{"formula": "S (S10, monoclinic, 163 K)", "source": "lab-measured", "unit cell": "a = 12.53 Å, b = 10.28 Å, c = 12.78 Å"}
{"formula": "Ag7.98Cu0.05As0.62Ge0.36Fe0.02S5.97 (spryite, orthorhombic threefold superstructure, approximate, a x 3b x c supercell, twinned crystal, 30 K)", "source": "lab-measured", "unit cell": "a = 14.9 Å, b = 22.2 Å, c = 10.4 Å"}
{"formula": "ThOF2 (D0_6)", "source": "lab-measured", "unit cell": "a = 4.05 Å, c = 7.3 Å"}
{"formula": "TiS2 (powder, 298 K)", "source": "lab-measured", "unit cell": "a = 3.41 Å, c = 5.7 Å"}
{"formula": "TmMo2Al4 (I4/mmm, YbMo2Al4 type)", "source": "lab-measured", "unit cell": "a = 6.72 Å, c = 5.31 Å"}
{"formula": "Sc6Ni18Ge11 (Sc6Ni18Si11 type)", "source": "lab-measured", "unit cell": "a = 18.32 Å, b = 12.46 Å, c = 8.19 Å"}
{"formula": "(UO3)5(SiO2)2(H2O)6 (soddyite)", "source": "lab-measured", "unit cell": "a = 8.32 Å, b = 11.21 Å, c = 18.71 Å"}
{"formula": "BaCoF4 (BaZnF4 type)", "source": "lab-measured", "unit cell": "a = 5.85 Å, b = 14.63 Å, c = 4.21 Å"}
{"formula": "K2CsC60 (fcc)", "source": "lab-measured", "unit cell": "a = 14.29 Å"}
{"formula": "Be3Cu (hexagonal)", "source": "lab-measured", "unit cell": "a = 4.18 Å, c = 2.56 Å"}
{"formula": "PrBa2Cu2.55Co0.45O7 (ceramic, oxygen content 7-δ)", "source": "lab-measured", "unit cell": "a = 3.93 Å, b = 3.93 Å, c = 11.72 Å"}
{"formula": "Al2.1Cu0.9Yb (R-3m, τ5, PuNi3 type)", "source": "lab-measured", "unit cell": "a = 5.47 Å, c = 25.36 Å"}
{"formula": "YbAl3(BO3)4", "source": "lab-measured", "unit cell": "a = 9.25 Å, c = 7.19 Å"}
{"formula": "K2CuF4 (I4/mmm, K2NiF4 type)", "source": "lab-measured", "unit cell": "a = 4.15 Å, c = 12.73 Å"}
{"formula": "NdAg(PO3)4 (type II)", "source": "lab-measured", "unit cell": "a = 9.95 Å, b = 13.17 Å, c = 7.27 Å"}
{"formula": "NbF3 (Pm-3m, ReO3 type)", "source": "lab-measured", "unit cell": "a = 3.93 Å"}